Reported measurements

composition & method & thermal conductivity [W/(m K)] \\
\hline
Al6Si2O13 (ceramic, mullite, corrected to zero porosity, 473 K) & experiment & 5.15 \\
Ni (Fm-3m, 200 K) & experiment & 106 \\
Cu (293 K) & experiment & 386 \\
Pb (99.9% pure, 373 K) & experiment & 33 \\
Ti3SiC2 (lattice part, Wiedemann-Franz electronic part subtracted, 298 K) & experiment & 3.8 \\
MgSO4(H2O)7 (polycrystal, epsomite, 298 K) & experiment & 2.4 \\
Ni (polycrystal, fcc, 99.97% min purity commercial nickel, 144 K) & experiment & 108 \\
Cu (polycrystal, electrodeposited foil, typical) & experiment & 392 \\
BN (ceramic, graphite-like) & experiment & 25.12 \\
Al0.2Ga0.8As0.02Sb0.98 (film, lattice-matched to GaSb, 300 K) & experiment & 18.2 \\
AlN (ceramic, Sm2O3 sintering additive, 298 K) & experiment & 184 \\
Sb2Te3 (approximate value) & experiment & 2.5 \\